According to lab measurements, SrS (cubic) has a formation enthalpy of -453 kJ/mol.
In the laboratory, InI3 shows a formation enthalpy of -236 kJ/mol.
In the laboratory, NH4Cl (solid, 298 K) shows a formation enthalpy of -314 kJ/mol.
In the laboratory, MnP3 (relative to white phosphorus, 298 K) shows a formation enthalpy of -174 kJ/mol.
In the laboratory, PrN (Fm-3m, rock salt) shows a formation enthalpy of -327 kJ/mol.
In the laboratory, Na3PO4 shows a formation enthalpy of -2000 kJ/mol.
According to lab measurements, BaH2 (298 K) has a formation enthalpy of -171 kJ/mol.
In the laboratory, Na2SiO3 (298 K) shows a formation enthalpy of -1520 kJ/mol.
In the laboratory, PbBr2 (298 K) shows a formation enthalpy of -278 kJ/mol.
According to lab measurements, VO2 (298 K) has a formation enthalpy of -713 kJ/mol.
In the laboratory, CsCl shows a formation enthalpy of -433 kJ/mol.
According to lab measurements, FeCO3 (298 K) has a formation enthalpy of -741 kJ/mol.